ZnTe (cubic, 300 K) by measurement -> hole mobility 100 cm²/(V s)
Te (trigonal, in the basal plane, 298 K) by measurement -> hole mobility 650 cm²/(V s)
AlSb (lightly doped, 300 K) by measurement -> hole mobility 420 cm²/(V s)
CuInS2 (1e+17 carriers per cm³, p-type, annealed under maximum S or Se pressure) by measurement -> hole mobility 15 cm²/(V s)